When KCo(NH3)2(NO2)4 (greatest principal value) is measured, the refractive index is 1.752.
Researchers measured Cs (film, at 253.6 nm) and found that its refractive index is 0.916.
When UO2(NO3)2(H2O)6 (at 589 nm, least principal value) is measured, the refractive index is 1.482.
Researchers measured SrCO3 (at 589 nm, strontianite, greatest principal value) and found that its refractive index is 1.668.
When NaKCu3O(SO4)3 (C2/c, at 589 nm, euchlorine, greatest principal value) is measured, the refractive index is 1.644.
Researchers measured SnO2 (P42/mnm, at 589 nm, cassiterite (rutile type), along c) and found that its refractive index is 2.098.
Researchers measured BeAl2O4 (at 589 nm, chrysoberyl, yellow variety, greatest principal value) and found that its refractive index is 1.754.
When SiO2 (film, at 193 nm, reactively evaporated at 300 °C, packing density 0.92) is measured, the refractive index is 1.57.
When CdTe (at 6000 nm, 80 K) is measured, the refractive index is 2.6593.
Researchers measured Al2(SO4)3(H2O)16 (at 589 nm, alunogen, varies with water content, greatest principal value) and found that its refractive index is 1.485.
When (NH4)0.895K0.105NaSO4(H2O)2 (at 589 nm, lecontite, natural mineral, NH4/K about 8.5, least principal value) is measured, the refractive index is 1.44.
Researchers measured ZrSiO4 (I41/amd, zircon, single value for birefringent crystal) and found that its refractive index is 1.95.